Reported measurements

Task: give the experimental result for CdTe (film, donor, on activated lattice site, for In, 1.6 K).
Answer: defect level below the conduction band 15 meV

Q: What defect level below the conduction band has been measured for GaAs0.1P0.9 (film, deep donor, apparent thermal activation energy, distorted by hole emission, tentative assignment, N-doped, Zn-implanted stressed diode, for P antisite on Ga site)?
A: 930 meV.